Values from experiment

Fe(H2O)6SiF6 (S6_1) | measured | unit cell a = 9.64 Å, c = 9.7 Å
K2Mn(SO4)2(H2O)4 (leonite type) | measured | unit cell b = 9.61 Å
MoS2 (R3m, 3R-MoS2 type) | measured | unit cell c = 18.41 Å
EuCl3(H2O)6 (monoclinic) | measured | unit cell a = 7.936 Å, b = 6.529 Å, c = 9.659 Å